Laboratory data

## Ce (γ (fcc), for Ce, 801 to 965 K)
Measured results
diffusion prefactor D0: 0.55 cm²/s

## PbS (Ag-doped, p-type, for Cu, 473 to 773 K)
Measured results
diffusion prefactor D0: 0.005 cm²/s

## Si (for Sb, 1300 to 1600 K)
Measured results
diffusion prefactor D0: 9.2 cm²/s

## Ni (for Mn, 1400 to 1600 K)
Measured results
diffusion prefactor D0: 7.5 cm²/s

## Ti0.907Cr0.093 (for Cr, 1173 to 1473 K)
Measured results
diffusion prefactor D0: 0.02 cm²/s

## Ni0.717Sb0.283 (polycrystal, for Ni, 873 to 1273 K)
Measured results
diffusion prefactor D0: 0.00054 cm²/s

## Hf (polycrystal, β, host contains 3 wt.% Zr, for N, 2103 to 2383 K)
Measured results
diffusion prefactor D0: 0.008 cm²/s

## Cu2S (high-temperature chalcocite, for Cu, 623 to 823 K)
Measured results
diffusion prefactor D0: 0.033 cm²/s

## Pb (1 at% Cd, for Cd, 440 to 525 K)
Measured results
diffusion prefactor D0: 0.00183 cm²/s

## Be0.33Cu0.67 (β, intrinsic diffusion, approximate composition, for Cu)
Measured results
diffusion prefactor D0: 0.045 cm²/s

## Fe (bcc, for C)
Measured results
diffusion prefactor D0: 2.2 cm²/s

## NaCl (Fm-3m, NaCl type, for Cl, 773 to 1023 K)
Measured results
diffusion prefactor D0: 60.7 cm²/s

## Si (intrinsic, for Ga)
Measured results
diffusion prefactor D0: 13.1 cm²/s

## Fe2O3 (R-3c, α-alumina structure, for O)
Measured results
diffusion prefactor D0: 2.04 cm²/s

## Li (polycrystal, purity listed as 92.5%, for In, 353 to 448 K)
Measured results
diffusion prefactor D0: 0.39 cm²/s

## AlSb (for Al, 843 to 893 K)
Measured results
diffusion prefactor D0: 2 cm²/s

## Ge (interstitial oxygen, for O, 553 to 1043 K)
Measured results
diffusion prefactor D0: 0.4 cm²/s

## Pu (δ, interdiffusion, 3-9.1 at.% Al, for Al, 623 to 790 K)
Measured results
diffusion prefactor D0: 0.000225 cm²/s

## TiO2 (P42/mnm, rutile, in air, for Ti, along c)
Measured results
diffusion prefactor D0: 0.046 cm²/s

## Ti (Im-3m, β, listed as inter-diffusion, for Fe, 1242 to 1918 K)
Measured results
diffusion prefactor D0: 0.0078 cm²/s

## NaF (for Li, 1003 to 1103 K)
Measured results
diffusion prefactor D0: 5.6 cm²/s

## Si (for C, 1323 to 1673 K)
Measured results
diffusion prefactor D0: 1.9 cm²/s

## Hf (P63/mmc, α, hcp, self-diffusion, for Hf, along c)
Measured results
diffusion prefactor D0: 0.86 cm²/s

## U (γ, chemical diffusion, dilute solute, for Ba, 1123 to 1313 K)
Measured results
diffusion prefactor D0: 0.112 cm²/s